Ba2Bi3 by measurement -> superconducting temperature 4.4 K
YBa2Cu3O7 (film, onset, transition width about 2 K, epitaxial film on SrTiO3) by measurement -> superconducting temperature 89 K
Am (β, phase assignment uncertain) by measurement -> superconducting temperature 1 K
NbC0.3N0.7 by measurement -> superconducting temperature 18 K
YBa2Cu3O7 (ceramic, nominal composition, oxygen content 7-delta) by measurement -> superconducting temperature 91 K
La1.89Ce0.11CuO4 (film, zero resistance, epitaxially strained film on LaAlO3) by measurement -> superconducting temperature 7.5 K
Al (cubic) by measurement -> superconducting temperature 1.2 K
Bi2Sr2CaCu2O8 (Bi-2212, oxygen content unspecified; sample with superconductivity only in Cu-O layers) by measurement -> superconducting temperature 89 K
W5SiB2 (I4/mcm, polycrystal, Mo5SiB2 type (T2)) by measurement -> superconducting temperature 5.8 K
Al (Fm-3m, fcc) by measurement -> superconducting temperature 1.2 K
NbTaTiZrSiV (Im-3m, bcc) by measurement -> superconducting temperature 4.3 K
Sn (isotopically enriched, average mass 113.6) by measurement -> superconducting temperature 3.8 K